- Al2O3 (R-3c, α, 298.15 K): standard entropy (experimental) 50.92 J/(mol K)
- FeCl2 (R-3m, 298 K): standard entropy (experimental) 117.9 J/(mol K)
- Tb (298 K): standard entropy (experimental) 73.22 J/(mol K)
- MoO2 (298 K): standard entropy (experimental) 46.31 J/(mol K)
- V2O5 (298.15 K): standard entropy (experimental) 130 J/(mol K)
- KFe3AlSi3O10(OH)2 (annite, 298.15 K): standard entropy (experimental) 415 J/(mol K)
- Rb2S: standard entropy (experimental) 134 J/(mol K)
- NOVF6 (298 K): standard entropy (experimental) 167 J/(mol K)
- Sm2O3 (cubic, 298.15 K): standard entropy (experimental) 144.8 J/(mol K)
- CuFeS2 (I-42d, chalcopyrite, 298.15 K): standard entropy (experimental) 124.9 J/(mol K)
- HfO2 (monoclinic): standard entropy (experimental) 59 J/(mol K)
- Mn (298 K): standard entropy (experimental) 32.22 J/(mol K)
- LaAl2 (cubic, 298 K): standard entropy (experimental) 98.7 J/(mol K)
- Mg3Bi2 (298 K): standard entropy (experimental) 191.9 J/(mol K)
- Cu (fcc, 298 K): standard entropy (experimental) 33.3 J/(mol K)
- K (298.15 K): standard entropy (experimental) 63.5 J/(mol K)